Laboratory data

compound & method & refractive index \\
\hline
ZrO2 (film, wavelength not stated; films oxygen deficient) & experiment & 2.05 \\
Pr2(SO4)3(H2O)8 (at 589 nm, least principal value) & experiment & 1.5399 \\
Na2HPO3(H2O)5 (at 589 nm, middle principal value) & experiment & 1.4434 \\
Na2Cu(CO3)2(H2O)3 (at 589 nm, chalconatronite, middle principal value) & experiment & 1.53 \\
Ni(ClO4)2(H2O)6 (at 589 nm, in the basal plane) & experiment & 1.518 \\
Cr5Si3 (film, at 590.4 nm, polycrystalline film) & experiment & 1.745 \\
PbZnSiO4 (Pnma, at 589 nm, larsenite, greatest principal value) & experiment & 1.96 \\
ZrO2 (mean index) & experiment & 2.2 \\
NiSeO4(H2O)6 (at 486 nm, in the basal plane) & experiment & 1.5473 \\
KAlSi3O8 (orthoclase, orientation-averaged, visible, relative to air) & experiment & 1.52 \\
ZnTe (at 632.8 nm) & experiment & 2.9625 \\
NaLiAl4Si2O10(OH)2 (at 589 nm, ephesite, middle principal value) & experiment & 1.624 \\